Reported measurements

Researchers measured Ca5(PO4)3F (P63/m, apatite) and found that its Knoop hardness is 540 kgf/mm².

Researchers measured TiB2 (160 g load) and found that its Knoop hardness is 3500 kgf/mm².

Researchers measured Al (Fm-3m, (110) face, fcc, along [1-11]) and found that its Knoop hardness is 15 kgf/mm².

Researchers measured B4C (ceramic, hot pressed, 2 kg load) and found that its Knoop hardness is 2159 kgf/mm².

When CaF2 is measured, the Knoop hardness is 163 kgf/mm².

When Fe3C (cementite) is measured, the Knoop hardness is 1025 kgf/mm².

Researchers measured Fe0.95O (cubic) and found that its Knoop hardness is 540 kgf/mm².

Researchers measured Al2O3 (sapphire, load-independent, synthetic sapphire) and found that its Knoop hardness is 1170 kgf/mm².